By experiment, one obtains for Al2SiO5 (P-1, at 589 nm, kyanite) a birefringence of 0.017.
Measurements on SiO2 (at 589 nm, chalcedony) yield a birefringence of 0.011.